Laboratory data

- Hg0.71Cd0.29Te (film, 4.4e+15 carriers per cm³, p-type, As-doped, 500 C preanneal and 200 C Hg-saturated anneal, Hall, 77 K): hole mobility (measured) 176 cm²/(V s)
- CuInSe2 (I-42d, 1e+18 carriers per cm³, chalcopyrite, p-type, annealed under maximum S or Se pressure, 298 K): hole mobility (measured) 10 cm²/(V s)
- Si (diamond, drift, 300 K): hole mobility (measured) 450 cm²/(V s)
- GaSb (pure material, approximate guide value, 300 K): hole mobility (measured) 1400 cm²/(V s)
- SrCuSeF (film, 1.6e+19 carriers per cm³, p-type, PLD film deposited at 200 C, Hall): hole mobility (measured) 0.13 cm²/(V s)
- Si (majority carrier, lightly doped, 300 K): hole mobility (measured) 380 cm²/(V s)
- GaSb (low-field): hole mobility (measured) 1400 cm²/(V s)
- LaCuOSe (film, 1.7e+21 carriers per cm³, Mg-doped, degenerate, epitaxial, Hall): hole mobility (measured) 3.5 cm²/(V s)
- Si (5.6e+15 carriers per cm³, minority carriers, n-type Czochralski, dopant-compensated; carrier density is of electrons): hole mobility (measured) 201 cm²/(V s)
- AlSb (p-type, hole density about 1e16 cm-3 at 300 K, Hall, 77 K): hole mobility (measured) 2000 cm²/(V s)
- ZnSe (film, 1.8e+17 carriers per cm³, p-type, N-doped, Hall, 293 K): hole mobility (measured) 33.7 cm²/(V s)
- InP (pure material, phonon-limited, 300 K): hole mobility (measured) 150 cm²/(V s)
- IrSb3 (1.1e+19 carriers per cm³, skutterudite, 298 K): hole mobility (measured) 1320 cm²/(V s)
- GaAs (dopant concentration 1e16 cm-3, drift, 300 K): hole mobility (measured) 310 cm²/(V s)
- C (Fd-3m, diamond, high-purity natural diamond, drift, 300 K): hole mobility (measured) 2100 cm²/(V s)
- Cu2FeSnSe4 (film, 8e+20 carriers per cm³, p-type, polycrystalline spray-pyrolysed film, Hall): hole mobility (measured) 4.58 cm²/(V s)